Some typical values of the band gap are 0.3 eV for P (black) and 2.26 eV for gallium monophosphide.